Reported measurements

- BaPt2Sb2 (CaBe2Ge2 type): superconducting temperature (lab-measured) 1.9 K
- Nd1.85Ce0.15CuO4 (tetragonal, x about 0.15, electron-doped): superconducting temperature (lab-measured) 24 K